Reported measurements

According to lab measurements, In2Mo6Te6 (P63/m) has a unit cell of a = 9.38 Å, c = 4.58 Å.

In the laboratory, CoSbS (marcasite type, ordered, mineral costibite, 298 K) shows a unit cell of b = 5.852 Å.

According to lab measurements, BaWO4 (I41/a, H0_4 type, tetragonal) has a unit cell of a = 5.6 Å, c = 12.639 Å.

According to lab measurements, Cu2ZnSnSe4 (I-4, kesterite) has a unit cell of a = 5.68 Å.

According to lab measurements, BaTl0.5Ta0.5O3 (Fm-3m, (NH4)3FeF6 type) has a unit cell of a = 8.42 Å.

In the laboratory, CuLaS2 (monoclinic) shows a unit cell of b = 6.91 Å, c = 7.3 Å.

According to lab measurements, Mg3Ni20B6 (Fm-3m, C6Cr23 type) has a unit cell of a = 10.569 Å.

According to lab measurements, Mn3O4 (powder, tetragonal, solvothermal synthesis at 220 C) has a unit cell of a = 5.771 Å, c = 9.45 Å.

In the laboratory, SrB2O4 (powder, orthorhombic, approximate value) shows a unit cell of a = 12.01 Å, b = 4.34 Å, c = 6.59 Å.

In the laboratory, K2Ag2SnTe4 (tetragonal) shows a unit cell of c = 7.425 Å.

In the laboratory, RhSn (P213, FeSi type (B20)) shows a unit cell of a = 5.131 Å.

In the laboratory, Li (Fm-3m, fcc) shows a unit cell of a = 4.404 Å.

According to lab measurements, Ti2GeC (MAX phase) has a unit cell of a = 3.07 Å, c = 12.93 Å.

In the laboratory, ZrGa3 (I4/mmm, ZrAl3 type (DO23)) shows a unit cell of a = 3.98 Å.

In the laboratory, S (orthorhombic (rhombic sulfur), 298 K) shows a unit cell of a = 10.467 Å, b = 12.87 Å, c = 24.493 Å.

In the laboratory, Ca4LaO(BO3)3 shows a unit cell of a = 8.172 Å, b = 16.08 Å, c = 3.629 Å.

According to lab measurements, Co2Sc (Fd-3m, C15 Cu2Mg type) has a unit cell of a = 6.921 Å.

According to lab measurements, (Ag0.25Zn0.75)2Mg (P63/mmc, C36) has a unit cell of a = 5.24 Å, c = 17.27 Å.

According to lab measurements, BeAlSiO4(OH) (euclase) has a unit cell of a = 4.632 Å, b = 14.334 Å, c = 4.781 Å.

According to lab measurements, Ca6Al2(SO4)3(OH)12(H2O)26 (powder, ettringite) has a unit cell of a = 11.3 Å, c = 21.4 Å.

According to lab measurements, NiAs2 (rammelsbergite, C18) has a unit cell of a = 4.782 Å, b = 5.83 Å, c = 3.545 Å.

According to lab measurements, Ca(BO2)2 (Pnca setting) has a unit cell of a = 6.205 Å, b = 11.586 Å, c = 4.275 Å.

According to lab measurements, ZnSe (cubic) has a unit cell of a = 5.67 Å.

According to lab measurements, NbCr2O5F (tetragonal, tripled c axis) has a unit cell of a = 4.7 Å, c = 9.18 Å.

In the laboratory, ZnS (α) shows a unit cell of a = 3.814 Å, c = 6.257 Å.

In the laboratory, Al2SiO5 (kyanite, 298 K) shows a unit cell of b = 7.847 Å.

According to lab measurements, LaRhSi3 (I4mm, powder, BaNiSn3 type) has a unit cell of a = 4.269 Å, c = 9.829 Å.

In the laboratory, Fe65Al35 (Pm-3m, B2, 300 K) shows a unit cell of a = 2.894 Å.

According to lab measurements, NiNb2O6 (niobite (columbite) type) has a unit cell of a = 14.01 Å, b = 5.66 Å, c = 5.01 Å.

In the laboratory, FeSe2 (marcasite type (ferroselite), 298 K) shows a unit cell of a = 4.803 Å.

According to lab measurements, BaTm0.5Nb0.5O3 ((NH4)3FeF6 type) has a unit cell of a = 8.408 Å.

According to lab measurements, Ca3Si(SO4)2(OH)6(H2O)12 (kottenheimite, hexagonal) has a unit cell of a = 11.155 Å, c = 10.57 Å.